## CdTe (F-43m, sphalerite, 77 K)
Measured results
piezoelectric coefficient e14: 0.034 C/m²

## CdTe (F-43m, zincblende)
Measured results
piezoelectric coefficient e14: 0.031 C/m²

## ZnSe (cubic, magnitude only)
Measured results
piezoelectric coefficient e14: 0.045 C/m²